Experimental results

compound & method & pressure derivative of the bulk modulus \\
\hline
FeOOH (Pnma, powder, goethite, 298 K) & experiment & 3.8 \\
CsAl(SO4)2(H2O)12 & experiment & 5.98 \\